Reported measurements

[measured] NbS3 (monoclinic, high-pressure form, prepared at 2 GPa and 700 C): unit cell = a = 9.68 Å, b = 3.37 Å, c = 14.83 Å